Experiment gives BaTiO3 (ceramic, poled commercial ceramic, effective value, 298 K) a piezoelectric coefficient d31 of -56 pC/N.
Experiments find that BaTiO3 (P4mm, tetragonal, [111]-poled engineered domains, 7 um domain size, along [111]) has a piezoelectric coefficient d31 of -176 pC/N.
Experiments find that PbZr0.52Ti0.48O3 (ceramic, polarized ceramic) has a piezoelectric coefficient d31 of -94 pC/N.
Experiment gives Bi0.42Pb0.58Sc0.42Ti0.58O3 (rhombohedral perovskite, 298 K) a piezoelectric coefficient d31 of -670 pC/N.
Experiments find that BaTiO3 (P4mm, tetragonal, [111]-poled engineered domains, 15 um domain size, along [111]) has a piezoelectric coefficient d31 of -112 pC/N.
Experiment gives BaTiO3 (tetragonal perovskite, single crystal with many domains, 298 K) a piezoelectric coefficient d31 of -34 pC/N.
Experiment gives BaTiO3 (ceramic, poled, 298 K) a piezoelectric coefficient d31 of -58 pC/N.
Experiment gives BaTiO3 (P4mm, tetragonal, single-domain, poled along [001], along c) a piezoelectric coefficient d31 of -33 pC/N.
Experiment gives PbNb2O6 (at ultrasonic frequency, 298 K) a piezoelectric coefficient d31 of -9 pC/N.
Experiments find that Pb0.85Sr0.15Zr0.53Ti0.47O3 (ceramic, poled) has a piezoelectric coefficient d31 of -97 pC/N.
Experiment gives LiNbO3 (298 K) a piezoelectric coefficient d31 of -0.86 pC/N.
Experiments find that PbZn0.3033Nb0.6067Ti0.09O3 (rhombohedral perovskite, transverse, poled along pseudocubic [001], multidomain, 298 K) has a piezoelectric coefficient d31 of -493 pC/N.